Experimental results

formula, source, unit cell
Ni(MnO4)2(H2O)6 (H4_11 type), experimental, "a = 15.62 Å, c = 5.21 Å"
"Pb4As2S6ICl (mutnovskite, orthorhombic)", experimental, b = 6.675 Å
BaAlF5 (α), experimental, "a = 13.717 Å, b = 5.605 Å, c = 4.933 Å"
"CsSnI3 (γ (orthorhombic), Pnam setting, 300 K)", experimental, "a = 8.688 Å, b = 8.643 Å, c = 12.378 Å"